Values from experiment

composition, source, formation enthalpy [kJ/mol]
Cr7C3 (298 K), experimental, -184.5
Fe(OH)3 (298 K), experimental, -832.62
Mo6Se6 (298 K), experimental, -478.4
BeBr2 (298 K), experimental, -369.7
"U3O7 (β, 298.15 K)", experimental, -3426
Pb3O4 (298 K), experimental, -734.3
W3O8 (298 K), experimental, -2232.2
"K2SO4 (Pnma, α (arcanite), orthorhombic, 298.15 K)", experimental, -1437.7
CsAl(SO4)2(H2O)12 (298.15 K), experimental, -6063
Ca(NO3)2(H2O)3 (298 K), experimental, -1828
MnO2 (298 K), experimental, -520.1
"HfBr4 (cubic, 298 K)", experimental, -766.1
"PuI3 (orthorhombic, 298 K)", experimental, -560
AgSbTe2 (298 K), experimental, -44.5
"NH3OHCl (solid, 298 K)", experimental, -310
CaAl2Si2O7(OH)2(H2O) (lawsonite), experimental, -4879.1
Mo4O11, experimental, -2807
H2SeO4 (298.15 K), experimental, -530.5
UBr3I (298.15 K), experimental, -727.6
BeO (298.15 K), experimental, -606.09
(NH4)2SO4 (mascagnite), experimental, -1180.8
"SbCl3 (orthorhombic, 298 K)", experimental, -381.2
"Rb2SeO3 (powder, 298.15 K)", experimental, -973.17
LiAlH4 (298 K), experimental, -117